Laboratory data

Experiments find that Ni (extrapolated to 0 K, 0 K) has a saturation magnetisation of 0.643 T.
Experiment gives Li0.5Fe2.5O4 (298 K) a saturation magnetisation of 0.39 T.
Experiment gives Fe0.95Zr0.05 (film, α-Fe(Zr) solid solution, sputtered nanocrystalline film, 34 nm grains, 298 K) a saturation magnetisation of 2.008 T.
Experiments find that EuO (Fm-3m, B1 (NaCl), 0 K) has a saturation magnetisation of 2.38 T.
Experiment gives Fe a saturation magnetisation of 2.202 T.
Experiments find that Y3Ga1.1Fe3.9O12 (garnet, approximate value) has a saturation magnetisation of 0.02 T.
Experiment gives BaFe12O19 (ceramic, partly textured, 50% goethite precursor) a saturation magnetisation of 0.387 T.
Experiment gives Y1Gd0.9Tm1.1Ga0.75Fe4.25O12 (film, nominal composition, epitaxial garnet film) a saturation magnetisation of 0.0157 T.
Experiment gives MnAl (anisotropic permanent magnet sample, nominal composition) a saturation magnetisation of 0.62 T.
Experiments find that Ca2Bi1V1Fe4O12 (Ia-3d, garnet, flux-grown) has a saturation magnetisation of 0.00553 T.
Experiments find that Fe0.879Si0.121 (6.5 mass% Si) has a saturation magnetisation of 1.8 T.
Experiments find that BaFe12O19 (P63/mmc, magnetoplumbite, 298 K) has a saturation magnetisation of 0.47 T.
Experiment gives Ba4Zn1.2Co0.8Fe36O60 (polycrystal, U-type hexaferrite) a saturation magnetisation of 0.3427 T.
Experiments find that BaFe12O19 (film, M-type hexaferrite, 300 K) has a saturation magnetisation of 0.46 T.
Experiment gives Ba3CoZn0.5Fe24.5O41 (Z-type hexagonal ferrite, 293 K) a saturation magnetisation of 0.364 T.
Experiment gives Fe0.562Ni0.438 (45 wt% Ni) a saturation magnetisation of 1.6 T.
Experiments find that Fe3O4 (cubic ferrite, 298 K) has a saturation magnetisation of 0.6 T.
Experiment gives Fe3O4 (inverse spinel, 298 K) a saturation magnetisation of 0.6 T.
Experiment gives MnAs (P63/mmc, NiAs type) a saturation magnetisation of 0.792 T.
Experiments find that (Ni0.8Fe0.2)0.92Ho0.08 (film, 30 nm sputtered film on glass, Ta cap) has a saturation magnetisation of 0.554 T.
Experiments find that FeNi3 has a saturation magnetisation of 1.22 T.
Experiments find that NiMnSb (cubic, 298 K) has a saturation magnetisation of 0.84 T.
Experiment gives Fe (Im-3m, bcc, 0 K) a saturation magnetisation of 2.19 T.
Experiments find that Y2.75Sm0.25Ga1.1Fe3.9O12 (Ia-3d, garnet) has a saturation magnetisation of 0.0178 T.
Experiment gives Mg0.7Zn0.2Mn0.1Fe1.5O4 (ceramic, 298 K) a saturation magnetisation of 0.3 T.
Experiments find that Fe2CrSi (film, B2, layer in tunnel junction, post-annealed at 200 C) has a saturation magnetisation of 0.452 T.
Experiments find that Li0.5Fe2.5O4 (Fd-3m, spinel, 298 K) has a saturation magnetisation of 0.39 T.
Experiment gives Fe (purified iron, 0.05% impurity, hydrogen annealed) a saturation magnetisation of 2.15 T.
Experiments find that Mg0.9Mn0.1Fe1.6O3.4 (nominal oxygen content) has a saturation magnetisation of 0.25 T.
Experiment gives Fe0.74Mn0.26 (film, body-centred tetragonal, strained 1.3 nm layers in superlattice with Ir(100), 10 K) a saturation magnetisation of 1.508 T.
Experiment gives Fe0.20Ni0.80 (cubic, 298 K) a saturation magnetisation of 1.04 T.
Experiment gives Co75Si15B10 (amorphous, saturation induction) a saturation magnetisation of 0.7 T.